According to lab measurements, HfS2 (powder, trigonal) has a unit cell of a = 3.63 Å, c = 5.85 Å. In the laboratory, Gd(HCO3)3(H2O)5 (monoclinic, unique axis c) shows a unit cell of a = 6.877 Å, b = 9.575 Å, c = 18.871 Å. According to lab measurements, Ni51.7Mn27.7Ga20.6 (non-modulated tetragonal martensite (NM), cubic parent-phase (L21) axes) has a unit cell of a = 5.476 Å, c = 6.568 Å. In the laboratory, I2 (orthorhombic (A14)) shows a unit cell of a = 7.27 Å, b = 9.793 Å, c = 4.79 Å. In the laboratory, AgBr (Fm-3m, rock salt) shows a unit cell of a = 5.767 Å. According to lab measurements, CoAl0.5Fe1.5O4 (Fd-3m, powder, spinel, 610 K) has a unit cell of a = 8.348 Å. In the laboratory, ZnGa2Te4 (I-4, defect chalcopyrite, structure assignment uncertain, 298 K) shows a unit cell of a = 5.937 Å, c = 11.87 Å. According to lab measurements, KBr (cubic) has a unit cell of a = 6.599 Å. According to lab measurements, PaC2 (tetragonal) has a unit cell of a = 3.61 Å, c = 6.11 Å. According to lab measurements, CsCuFeS2 (I4/mmm) has a unit cell of a = 3.942 Å, c = 14.238 Å. In the laboratory, U3O8 (α, body-centred orthorhombic) shows a unit cell of c = 4.142 Å. According to lab measurements, CaZrBAl9O18 (P63, painite) has a unit cell of a = 8.715 Å, c = 8.472 Å. In the laboratory, ZnIn2Te4 (I-4) shows a unit cell of a = 6.12 Å. In the laboratory, MnSO4 (powder, α) shows a unit cell of b = 8.046 Å. According to lab measurements, Cu3YbTe3 (P-3, trigonal) has a unit cell of a = 4.226 Å, c = 6.782 Å. In the laboratory, Ca3Cr2(SiO4)3 (uvarovite) shows a unit cell of a = 12.01 Å. According to lab measurements, ZnMnCrO4 (spinel, tetragonally distorted spinel cell, c/a 1.04) has a unit cell of a = 8.25 Å. According to lab measurements, Fe (Im-3m, δ (bcc, A2), 1671 K) has a unit cell of a = 2.926 Å. In the laboratory, Na7V3Al(PO4)(P2O7)4 (P-421c) shows a unit cell of a = 14.149 Å, c = 6.293 Å. In the laboratory, K3Na(UO2)(CO3)3(H2O) (P-62c, grimselite, some Na on the K site) shows a unit cell of a = 9.251 Å, c = 8.179 Å. In the laboratory, Gd12Fe32O2 (Im-3m, powder, β-compound, bcc) shows a unit cell of a = 8.919 Å. According to lab measurements, SrPd(CN)4(H2O)5 (monoclinic) has a unit cell of a = 10.64 Å, b = 15.51 Å, c = 7.26 Å. In the laboratory, CuCd2InSe4 (F-43m, sphalerite) shows a unit cell of a = 5.934 Å. According to lab measurements, Bi3TiNbO9 has a unit cell of a = 5.431 Å, b = 5.389 Å, c = 25.05 Å. According to lab measurements, In6WO12 (R-3) has a unit cell of a = 9.494 Å, c = 8.952 Å. In the laboratory, Zn2SiO4 (triclinic high-temperature form, high-temperature form, above 1400 C) shows a unit cell of a = 5.1 Å, b = 9.94 Å, c = 15.9 Å. In the laboratory, SmFeO3 (orthorhombic) shows a unit cell of a = 5.4 Å, b = 5.597 Å, c = 7.711 Å. According to lab measurements, NbGa3 has a unit cell of a = 3.803 Å. In the laboratory, N2O3PtF6 (powder, cubic) shows a unit cell of a = 10.605 Å. In the laboratory, YbCo1.8Ga1.2 (P63/mmc, CeNi3 type) shows a unit cell of a = 5.075 Å, c = 16.21 Å. In the laboratory, Nb2N (P-31m, β) shows a unit cell of a = 5.267 Å, c = 4.988 Å. In the laboratory, Na2Ge2S5 (orthorhombic) shows a unit cell of a = 12.82 Å.